Reported measurements

Ga3Cs3P12O36 (Pa-3) was studied experimentally, and its unit cell equals a = 14.374 Å.
Yb0.066Co4Sb12 (Im-3, polycrystal, skutterudite) was studied experimentally, and its unit cell equals a = 9.043 Å.
CeO1.775 (rhombohedral, hexagonal axes) was studied experimentally, and its unit cell equals a = 3.91 Å, c = 9.502 Å.
LaAlO3 (perovskite, pseudo-cubic, 298 K) was studied experimentally, and its unit cell equals a = 3.791 Å.
As measured, Mg3Si2O5(OH)4 (P31m, lizardite-1T) is found to have a unit cell of a = 5.332 Å, c = 7.233 Å.
Al2O3 (ceramic, reference value for X-ray stress analysis) was studied experimentally, and its unit cell equals a = 4.76 Å, c = 12.999 Å.
Tl0.3MoO3 (blue bronze) was studied experimentally, and its unit cell equals b = 7.547 Å.
As measured, CrAl7 (orthorhombic) is found to have a unit cell of b = 34.58 Å, c = 12.49 Å.
Nb3Sb (Pm-3n, A15) was studied experimentally, and its unit cell equals a = 5.262 Å.
As measured, TlMnBr3 (NH4CdCl3 type) is found to have a unit cell of a = 9.383 Å, b = 15.27 Å, c = 4.039 Å.
La2CaB10O19 was studied experimentally, and its unit cell equals c = 9.119 Å.
Ge (300 K) was studied experimentally, and its unit cell equals a = 5.657 Å.
RbCl was studied experimentally, and its unit cell equals a = 6.58 Å.
SrZrO3 (ceramic, orthorhombic perovskite, 298 K) was studied experimentally, and its unit cell equals a = 5.792 Å, b = 5.813 Å, c = 8.2 Å.
As measured, Rb4(UO2)(CO3)3 is found to have a unit cell of a = 10.778 Å, b = 9.381 Å, c = 12.509 Å.
As measured, Ho3Ga5O12 (garnet, 298 K) is found to have a unit cell of a = 12.293 Å.
NaMgH3 (orthorhombic perovskite, 298 K) was studied experimentally, and its unit cell equals a = 5.46 Å, b = 7.698 Å, c = 5.409 Å.
KAlP2O7 (monoclinic, alternative cell with beta 122.5 deg) was studied experimentally, and its unit cell equals a = 7.32 Å, b = 9.76 Å, c = 9.11 Å.
As measured, P4S10 (triclinic) is found to have a unit cell of a = 9.07 Å, b = 9.18 Å, c = 9.19 Å.
Mn0.61V0.26S (Fm-3m, NaCl type, solubility limit at 1150 C) was studied experimentally, and its unit cell equals a = 5.18 Å.
As measured, Pb5(AsO4)3Cl (P63/m, mimetite) is found to have a unit cell of a = 10.24 Å, c = 7.44 Å.
Os(NO)(NH3)4Br3 (I4mm) was studied experimentally, and its unit cell equals a = 7.625 Å, c = 8.718 Å.
As measured, NaTaO3 (perovskite, pseudocubic one-formula cell) is found to have a unit cell of a = 3.881 Å.
As measured, Mo2B (tetragonal) is found to have a unit cell of a = 5.543 Å.